When SiO2 (at 643.85 nm, quartz, along c, 293 K) is measured, the refractive index is 1.5513.
Researchers measured Sb2O3 (pigment) and found that its refractive index is 2.19.
When BaF2 (film, at 550 nm, evaporated crystalline film) is measured, the refractive index is 1.47.
When ZnSO4(H2O)7 is measured, the refractive index is 1.47.
When CaTiO3 (at 589 nm, perovskite, orthorhombic) is measured, the refractive index is 2.38.
Researchers measured Pt(NH3)2(NO2)2BrCl (isomer with NH3 trans to NO2, least principal value) and found that its refractive index is 1.782.
Researchers measured NaAlSiO4 (at 589 nm, nepheline, in the basal plane, 298 K) and found that its refractive index is 1.542.
Researchers measured RbCl (Fm-3m, rocksalt) and found that its refractive index is 1.49.
When KI (at 589 nm) is measured, the refractive index is 1.6664.
When Na2SO4 (at 589 nm, orthorhombic, least principal value, 298 K) is measured, the refractive index is 1.471.
When Cs2Pt(CN)6 (least principal value) is measured, the refractive index is 1.56.
Researchers measured Cu2(AsO4)(OH) (at 589 nm, olivenite, natural, Chuquicamata, middle principal value) and found that its refractive index is 1.82.